{"formula": "GaAs (inferred from common Al2O3 conduction band reference, not a direct heterojunction, with Si, Si's edge is higher)", "source": "experimental", "size of the valence band offset [eV]": 0.2}
{"formula": "ZrO2 (film, with Si, Si's edge is higher)", "source": "experimental", "size of the valence band offset [eV]": 3.65}
{"formula": "LiCoO2 (film, LiF thermally evaporated on LiCoO2, with LiF)", "source": "experimental", "size of the valence band offset [eV]": 4.5}
{"formula": "CdSe (with Ge, Ge's edge is higher)", "source": "experimental", "size of the valence band offset [eV]": 1.3}